| compound | zone-centre LO phonon [THz], lab-measured |
|---|---|
| AlAs (cubic) | 12.1 |